Laboratory data

compound & method & saturation moment per atom [μB] \\
\hline
UGaRh (P-62m, polycrystal, Fe2P type, spontaneous moment, 4.2 K) & experiment & 0.13 \\
Sr2FeMoO6 (I4/mmm, polycrystal, double perovskite, reduced by Fe/Mo antisite disorder) & experiment & 0.3 \\
LuFe2 (Fd-3m, C15) & experiment & 0.99 \\
Sr2FeMoO6 (polycrystal, tetragonal double perovskite, slight Fe/Mo disorder, annealed 1300 C) & experiment & 0.36 \\
HoFe10Cr2 (I4/mmm, ThMn12 type, 77 K) & experiment & 0.762 \\
La0.24Fe0.76 (amorphous, density assumed from weighted elemental densities, 4.2 K) & experiment & 1.16 \\
Ni98Cr1C1 & experiment & 0.518 \\
Gd5Ge2Si1.54Sn0.46 (approximate, printed per Gd, 4 K) & experiment & 4.06 \\
Gd2Fe14B & experiment & 1.01 \\
Fe3O4 (magnetite, inverse spinel) & experiment & 0.586 \\
Ni (fcc) & experiment & 0.606 \\
Li0.5Fe1.5GaO4 (spinel, slowly cooled) & experiment & 0.414 \\
Ni (listed as unpaired spins per atom) & experiment & 0.6 \\
Fe (from saturation magnetisation at 0 K, given as unpaired electrons per atom) & experiment & 2.22 \\
La0.60Ba0.40Fe0.04Mn0.96O3 (perovskite, maximum field 2 T, 10 K) & experiment & 0.638 \\
MgFe2O4 (spinel, heat treatment beta) & experiment & 0.319 \\
Fe2O3 (γ (spinel structure), 1.3 to 4.2 K) & experiment & 0.472 \\
Y2Fe14B (average per Fe atom, 4.2 K) & experiment & 1.81 \\
Co2MnSi (Fm-3m, L2_1) & experiment & 1.27 \\
ErFe1.85V0.15H3.9 (Fd-3m, MgCu2 type) & experiment & 0.41 \\
PrCo12B6 (R-3m, at 2 T, 4 K) & experiment & 0.427 \\
Li0.5Fe1.25Cr1.25O4 (spinel, 0 K) & experiment & 0.0871 \\
TbGa (Cmcm, CrB type) & experiment & 4.5 \\
NiFe1.25Al0.75O4 (annealed, extrapolated to 0 K) & experiment & 0.0543 \\
MnNiSi (at 21.6 kOe, 4.2 K) & experiment & 0.837 \\
Fe0.978Pd0.022 (0 K) & experiment & 2.21 \\
Dy3Co11B4 (P6/mmm) & experiment & 1.046 \\
Fe0.30Cr0.70 (as-cast alloy, printed per Fe atom, 5 K) & experiment & 0.54 \\
CoFe2O4 (Fd-3m, inverse spinel, saturation at absolute zero) & experiment & 0.479 \\
MnCrAlO4 (Fd-3m, spinel, 0 K) & experiment & 0.179 \\
MnCr2O4 (Fd-3m, spinel) & experiment & 0.171 \\
Ni0.925Sb0.075 (extrapolated to 0 K) & experiment & 0.24 \\